formula, source, Poisson's ratio
"Al2O3 (ceramic, typical, >99% Al2O3 sintered ceramic)", measured, 0.22
Th (polycrystal), measured, 0.3
"Mg2SiO4 (isotropic aggregate average, 1700 K)", measured, 0.25
"GeO2 (P42/mnm, tetragonal)", measured, 0.26
"Ni (polycrystal, >99% pure, annealed, 298 K)", measured, 0.31
"SiC (ceramic, pressureless sintered)", measured, 0.18
"NaCl (polycrystal, cubic, polycrystalline average calculated from single-crystal elastic data, 293 K)", measured, 0.25
"(Mg0.91Fe0.085)2SiO4 (olivine, Hill average of single-crystal constants, 298 K)", measured, 0.24
"Dy (α, 298 K)", measured, 0.25
"BeO (ceramic, 5.6% voids)", measured, 0.2
"Ni (polycrystal, wrought, value given for metal and its alloys, 298 K)", measured, 0.31
"Al (high purity, annealed)", measured, 0.34
W (from Voigt-averaged single-crystal elastic constants), measured, 0.28
"Pt (polycrystal, commercially pure, 298 K)", measured, 0.39
Al72Pd19.5Mn8.5 (icosahedral quasicrystal), measured, 0.25
"Se (hexagonal, Voigt-Reuss-Hill average of measured single-crystal constants, 300 K)", measured, 0.27